Measured properties

Bi (R-3m, rhombohedral) was studied experimentally, and its density equals 9.8 g/cm³.

CuAl2Pb(SO4)2(OH)6 (osarizawaite, calculated from X-ray cell) was studied experimentally, and its density equals 4.2 g/cm³.

Ag3Sb (dyscrasite, given as specific gravity) was studied experimentally, and its density equals 9.74 g/cm³.

As measured, Ba(Gd0.5Nb0.5)O3 (perovskite-type) is found to have a density of 6.722 g/cm³.

As measured, Bi (powder, annealed at 250 C, 293 K) is found to have a density of 9.8 g/cm³.

As measured, La2(SO4)3(H2O)9 (P63/m, hexagonal) is found to have a density of 2.82 g/cm³.

As measured, Ca3Fe2Si3O12 (Ia-3d, demantoid garnet, from specific gravity) is found to have a density of 3.84 g/cm³.

Ni0.478Sn0.522 (P63/mmc, film, NiAs type, electrodeposited, metastable single phase) was studied experimentally, and its density equals 8.736 g/cm³.

Ga2S was studied experimentally, and its density equals 4.2 g/cm³.

As measured, UOSe (tetragonal) is found to have a density of 10.4 g/cm³.

YH1.98 was studied experimentally, and its density equals 4.291 g/cm³.

As measured, SiC (reinforcement filament or whisker, from specific gravity) is found to have a density of 3.2 g/cm³.

As measured, Cu3SnS4 (I-42m, kuramite, calculated from cell) is found to have a density of 4.56 g/cm³.

Al2O3 (ceramic, 99.9% Al2O3, 4 um grains) was studied experimentally, and its density equals 3.99 g/cm³.

As measured, Ca10(Si2O7)2(SiO4)(OH)2Cl2 (C2/c, rustumite, measured specific gravity) is found to have a density of 2.86 g/cm³.

NaCa4Al9Si27O72(H2O)24 (heulandite) was studied experimentally, and its density equals 2.2 g/cm³.

Al (polycrystal, 99.5% Al, 293 K) was studied experimentally, and its density equals 2.7 g/cm³.

As measured, CoAsS (cobaltite, 298 K) is found to have a density of 6.1 g/cm³.

As measured, IrSbS (tolovkite) is found to have a density of 10.5 g/cm³.

As measured, AlSb (F-43m, zincblende) is found to have a density of 4.22 g/cm³.

Al2O3 (R-3c, corundum, natural Ceylon sapphire) was studied experimentally, and its density equals 3.99 g/cm³.

VC was studied experimentally, and its density equals 5.8 g/cm³.

As measured, V5Si3 (I4/mcm, tetragonal) is found to have a density of 5.36 g/cm³.

As measured, Mg2(B6O7(OH)6)2(H2O)9 (mcallisterite, measured specific gravity) is found to have a density of 1.868 g/cm³.

As measured, Cu2(AsO4)(OH) (olivenite, specific gravity of natural mineral) is found to have a density of 4.378 g/cm³.

As measured, PrN is found to have a density of 7.465 g/cm³.

K2ReCl6 (Fm-3m) was studied experimentally, and its density equals 3.34 g/cm³.

OsGe2 (C2/m, monoclinic) was studied experimentally, and its density equals 11.1 g/cm³.

As measured, KF (298 K) is found to have a density of 2.5257 g/cm³.

As measured, Ca2SiO4 (larnite (β)) is found to have a density of 3.29 g/cm³.

CaHo2S4 (orthorhombic) was studied experimentally, and its density equals 5.1 g/cm³.

FeTiO3 (ilmenite) was studied experimentally, and its density equals 4.78 g/cm³.